- La1.885Sr0.115CuO4 (85% 18O-substituted): superconducting temperature (experimental) 24.7 K
- Nb3Al (Pm-3n, polycrystal, A15, onset, porous sintered sample, probably Al-deficient (about 20 at.% Al)): superconducting temperature (experimental) 14.2 K
- SrPt2Sb2 (polycrystal): superconducting temperature (experimental) 2.1 K
- LuBa2Cu3O7 (zero resistance): superconducting temperature (experimental) 88.2 K
- Tl2Ba2Ca3Cu4O12 (Tl-2234, highest reported, ideal formula): superconducting temperature (experimental) 119 K
- SmBaSrCu3O7 (approximate maximum value): superconducting temperature (experimental) 84 K
- Y0.7Ca0.3Ba2Cu3O6.02 (polycrystal): superconducting temperature (experimental) 34 K
- (Y0.7Th0.3)3.944(C2)3.056 (I-43d, Pu2C3 type, synthesised at high pressure and temperature): superconducting temperature (experimental) 17 K